Laboratory data

- BN (monolayer, hexagonal (h-BN), little change from 1 to 9 layers, in the basal plane): Young's modulus (experimental) 865 GPa
- Ag (polycrystal, drawn): Young's modulus (experimental) 78 GPa
- Zr2Al3C4 (ceramic): Young's modulus (experimental) 362 GPa
- ZnO (ceramic, hexagonal, polycrystal average computed from measured single-crystal data, 293 K): Young's modulus (experimental) 122 GPa
- Au (film, 1 um sputtered film on silicon, from fit to SAW dispersion): Young's modulus (experimental) 81 GPa
- NbC (before irradiation): Young's modulus (experimental) 481 GPa
- Si (approximate value): Young's modulus (experimental) 150 GPa
- Ti60Cu30Ni10 (amorphous): Young's modulus (experimental) 58 GPa
- Ta (polycrystal, technically pure, vacuum-arc melted, 293 K): Young's modulus (experimental) 175 GPa
- B (representative value): Young's modulus (experimental) 420 GPa
- Th (polycrystal, approximate value, 573 K): Young's modulus (experimental) 69 GPa
- Ta (cold worked): Young's modulus (experimental) 186 GPa
- Y (hcp): Young's modulus (experimental) 64 GPa
- Al (Fm-3m, fcc): Young's modulus (experimental) 68 GPa
- SiC (ceramic): Young's modulus (experimental) 471 GPa
- Cu (Fm-3m, polycrystal, fcc): Young's modulus (experimental) 128 GPa
- SiC (ceramic, dense sintered, 298 K): Young's modulus (experimental) 410 GPa
- BaTiO3 (c domain, out-of-plane polarization, along c): Young's modulus (experimental) 64 GPa
- KPb2Cl5 (monoclinic, along [010]): Young's modulus (experimental) 25 GPa
- SiC (ceramic, pressureless-sintered, >98% SiC): Young's modulus (experimental) 400 GPa
- Ti (P63/mmc, hcp): Young's modulus (experimental) 110 GPa
- Al2O3 (R-3c, ceramic, α (corundum)): Young's modulus (experimental) 366 GPa
- Mg (hcp, 298 K): Young's modulus (experimental) 45 GPa
- TaSi2 (ceramic, 1783 K): Young's modulus (experimental) 96 GPa
- W (along [111]): Young's modulus (experimental) 392 GPa
- Si (n-type, along [100]): Young's modulus (experimental) 123 GPa
- Ag0.7Pd0.3: Young's modulus (experimental) 116 GPa
- Si (finite-element analysis of load-displacement data, 1043 K): Young's modulus (experimental) 125 GPa
- Cu (polycrystal, commercial purity C11000, 294 K): Young's modulus (experimental) 110 GPa
- Cu (polycrystal, phosphorus-deoxidized copper, 0.04% P, 298 K): Young's modulus (experimental) 117 GPa
- Y (hcp): Young's modulus (experimental) 64 GPa
- InP (F-43m, zincblende, along [100]): Young's modulus (experimental) 61 GPa